| Material | E_g (eV) |
|---|---|
| BiCuTeO | 0.4 |
| Bi2Pd | 0 |
| BaPb0.75Bi0.25O3 | 0 |
| BiMn2O5 | 1.2 |